Values from experiment

| formula | linear thermal expansion coefficient [10⁻⁶/K], measured |
|---|---|
| Mg (polycrystal, extruded at 350 C) | 29 |
| TiO2 (along c) | 9 |
| Li (Im-3m, bcc, 300 K) | 46 |
| La0.8Ca0.2Cr0.9Co0.1O3 | 11.1 |
| TiB2 (ceramic) | 8.3 |
| Bi (polycrystal, cast, 293 to 373 K) | 15.3 |
| Sn (500 K) | 27.5 |
| Sb (along c, 298 K) | 15.56 |
| Bi (along a, 500 K) | 12.1 |
| CaF2 (140 K) | 11.7 |
| U (α, mean over α stability range, along c) | 31.3 |
| CsI (298 K) | 55.1 |
| KMg3(Si3Al)O10F2 (fluor-phlogopite, mean above 400 °C, along c) | 17 |
| Sr2TiO4 (K2NiF4 type, along a, 298 to 1273 K) | 12.25 |
| CaO (cubic, 293 to 1273 K) | 13.8 |
| Al2TiO5 (mean) | 9.7 |